Values from experiment

According to lab measurements, ZnI2 (298 K) has a formation enthalpy of -50.5 kcal/mol.
In the laboratory, Na2PtCl6(H2O)2 (298 K) shows a formation enthalpy of -418.5 kcal/mol.
According to lab measurements, CuO (calcined) has a formation enthalpy of -39.7 kcal/mol.
According to lab measurements, TiO2 (rutile) has a formation enthalpy of -218 kcal/mol.
According to lab measurements, NiCr2O4 (298 K) has a formation enthalpy of -342 kcal/mol.
According to lab measurements, BeO (P63mc, zincite (wurtzite), 298 K) has a formation enthalpy of -149 kcal/mol.
In the laboratory, Mn5N2 (298 K) shows a formation enthalpy of -48.8 kcal/mol.
According to lab measurements, (NH4)2SO3(H2O) (298 K) has a formation enthalpy of -284.22 kcal/mol.